{"formula": "BaTiO3 (ceramic, hydrothermal powder, sintered at 1200 C, 293 K)", "source": "measured", "static permittivity": 3300}
{"formula": "Ca0.5Pb0.5Mg0.1667Nb0.3333Ti0.5O3 (ceramic, at microwave frequencies)", "source": "measured", "static permittivity": 197.8}
{"formula": "Ba2NaNb5O15 (orthorhombic, Z-cut thickness-dilatational transducer plate, along c)", "source": "measured", "static permittivity": 32}
{"formula": "BaSO4 (at 400 MHz)", "source": "measured", "static permittivity": 10.2}